Values from experiment

As measured, Fe7Se8 (relative to metallic iron, all sites, 3c and 4c superstructures, for Fe, 4.2 K) is found to have an isomer shift of 0.89 mm/s.

As measured, ZnFe2O4 (spinel, centre shift vs Fe, octahedral Fe3+, for Fe, 298 K) is found to have an isomer shift of 0.33 mm/s.

Cs4Sb2Cl12 (Sb(III) site, relative to BaSnO3, for Sb, 120 K) was studied experimentally, and its isomer shift equals -18.63 mm/s.

As measured, Ca0.2Fe1.4Mg1.2Si3.5Al0.3O10(OH)2 (smectite, against Fe metal; octahedral Fe2+, 6% of area, for Fe, 298 K) is found to have an isomer shift of 1.13 mm/s.

As measured, Fe0.7Mn0.215Al0.075C0.01 (polycrystal, fcc austenite, relative to alpha-Fe, singlet fit, for Fe, 298 K) is found to have an isomer shift of -0.06 mm/s.

EuGe2 (relative to Sm2O3, 151Eu 21.6 keV, for Eu, 4.2 K) was studied experimentally, and its isomer shift equals -12 mm/s.

Y1.5Gd1.5Fe5O12 (Ia-3d, powder, garnet, against α-Fe at room temperature; tetrahedral (d) site, for Fe, 298 K) was studied experimentally, and its isomer shift equals 0.11 mm/s.

As measured, Gd2Fe14B (4f site, center shift against 155Eu in Pd source, for Gd, 100 K) is found to have an isomer shift of 0.229 mm/s.

PbTe (125Te, against ZnTe, for Te) was studied experimentally, and its isomer shift equals 0 mm/s.

NpO2 (237Np, relative to NpAl2, for Np) was studied experimentally, and its isomer shift equals -6.3 mm/s.

FeN0.098 (austenite (fcc), vs α-Fe at RT; Fe with 2 N neighbours; random-structure fit, for Fe) was studied experimentally, and its isomer shift equals 0.3 mm/s.

KFe(SO4)2(H2O)12 (relative to Fe metal, for Fe, 273 K) was studied experimentally, and its isomer shift equals 0.36 mm/s.